Measured properties

- B4C: Vickers hardness (measured) 44.2 GPa
- YBa2Cu3O7 ((100) face, twinned, {100}/{010} face): Vickers hardness (measured) 9.8 GPa
- La (hexagonal): Vickers hardness (measured) 0.491 GPa
- Cu4Al3: Vickers hardness (measured) 6.16 GPa
- Al5FeSi (β(AlFeSi), monoclinic): Vickers hardness (measured) 5.8 GPa
- Bi0.5Sb1.5Te3 (polycrystal, mechanically alloyed, spark plasma sintered): Vickers hardness (measured) 0.81 GPa
- Ni52Mn16Fe8Ga24 (austenite, 50 N load, 298 K): Vickers hardness (measured) 6.4 GPa
- Y3Al5O12 (Ia-3d, ceramic, garnet): Vickers hardness (measured) 13.4 GPa
- Si3N4 (polycrystal, α, minimum versus grain size, 18 um grains, 0.1 kg load, 298 K): Vickers hardness (measured) 36 GPa
- Al2O3 (R-3c, ceramic, α (corundum), high-density sintered, >99.9 wt% Al2O3): Vickers hardness (measured) 19.3 GPa
- LaB6 (ceramic, dense nanostructured, fibrous texture, spark plasma sintered): Vickers hardness (measured) 22.3 GPa
- Ag (bulk reference value): Vickers hardness (measured) 0.251 GPa
- SiC (ceramic, 3.1 wt% Al2O3 additive, hot pressed 2100 C, mixed polytypes): Vickers hardness (measured) 23.5 GPa
- Al2O3 (ceramic, grain size 35 um, 99.7% dense): Vickers hardness (measured) 17 GPa
- TiB2 (ceramic, 1 kg load, >97% dense): Vickers hardness (measured) 26.8 GPa
- Nb2SnC (polycrystal, 92-94 vol% single-phase, fully dense): Vickers hardness (measured) 3.8 GPa